composition, source, bond length [Å]
"ZnCO3 (smithsonite, for Zn-O)", lab-measured, 2.1
SrO (for Sr-O), lab-measured, 2.58
"Fe2Si2O6 (Pbca, orthopyroxene, shortest M2-O bond (O2B), for Fe-O)", lab-measured, 1.994
"K2S2 (approximate, for S-S)", lab-measured, 2.15
"Ba2(TiO)Si2O7 (short Ti=O bond, for Ti-O)", lab-measured, 1.66
"VN (Fm-3m, rocksalt, for V-N)", lab-measured, 2.085
"Ti (P63/mmc, α (hcp), derived from lattice constants, for Ti-Ti, 293 K)", lab-measured, 2.8939
"CuS (P63/mmc, covellite, within the S2 group, for S-S)", lab-measured, 2.037
"NaAlSi2O6 (jadeite (clinopyroxene), mean of 8 bonds, M2 site, for Na-O)", lab-measured, 2.469
"Cd3As2 (P42/nmc, for Cd-As)", lab-measured, 2.6
"Si (Fd-3m, diamond, for Si-Si, 300 K)", lab-measured, 2.3516
"LiFePO4 (Pnma, olivine, to O(3) site, for P-O)", lab-measured, 1.556
"IrAs3 (Im-3, skutterudite, shorter edge of rectangular anion ring, for As-As, 298 K)", lab-measured, 2.46
"Mg(PO2Cl2)2(POCl3)2 (P-1, P(2)-Cl(6), POCl3 group, for P-Cl)", lab-measured, 1.917
"PuAl4 (Imma, UAl4 type, orthorhombic, for Al-Al)", lab-measured, 2.55
"Pb (fcc, for Pb-Pb, 293 K)", lab-measured, 3.499